Laboratory data

Task: give the experimental result for Ca5Al2(AsO4)4(OH)4(H2O)12 (tapiaite).
Answer: unit cell a = 16.016 Å, b = 5.778 Å, c = 16.341 Å

Q: What unit cell has been measured for MgS (Fm-3m, rock salt, 300 K)?
A: a = 5.203 Å.

Task: give the experimental result for Ag1.55Cu0.45S (I, cubic, 573 K).
Answer: unit cell a = 6.11 Å

Q: What unit cell has been measured for BaZnSnS4?
A: a = 21.96 Å, b = 21.5 Å, c = 12.7 Å.

Q: What unit cell has been measured for WP (MnP type)?
A: a = 6.232 Å, b = 5.729 Å, c = 3.245 Å.

Task: give the experimental result for OsOF5 (orthorhombic).
Answer: unit cell a = 9.54 Å, b = 8.669 Å, c = 5.019 Å

Task: give the experimental result for (Sb2Te2)(AlCl4) (triclinic).
Answer: unit cell a = 9.493 Å, b = 13.482 Å, c = 18.05 Å

Task: give the experimental result for Bi3GaSb2O11 (Pn-3).
Answer: unit cell a = 9.49 Å

Task: give the experimental result for Pr3Ge2S8I (monoclinic).
Answer: unit cell a = 15.976 Å, b = 7.879 Å, c = 10.928 Å

Task: give the experimental result for Te(SeO3)O.
Answer: unit cell a = 4.357 Å, b = 12.465 Å, c = 6.718 Å

Q: What unit cell has been measured for Rb2VF6 (P63mc, hexagonal K2MnF6 type)?
A: a = 5.95 Å, c = 9.58 Å.

Q: What unit cell has been measured for Gd6MoO12 (Fm-3m, powder, fluorite type, fcc)?
A: a = 5.362 Å.

Task: give the experimental result for Hf2InC (MAX phase).
Answer: unit cell a = 3.3 Å, c = 14.73 Å

Q: What unit cell has been measured for Nb3Au (Pm-3n, A15)?
A: a = 5.205 Å.

Task: give the experimental result for NH4Br (powder, CsCl type, 301 K).
Answer: unit cell a = 4.06 Å

Q: What unit cell has been measured for La0.5Ca0.45Na0.05MnO3 (powder, orthorhombic perovskite, Pbnm, 298 K)?
A: a = 5.434 Å, b = 5.409 Å, c = 7.627 Å.